{"formula": "Fe3B7O13Cl (at 589 nm, ericaite, single value)", "source": "lab-measured", "refractive index": 1.75}